compound, source, melting point [K]
Li(NH3)4, experimental, 88.79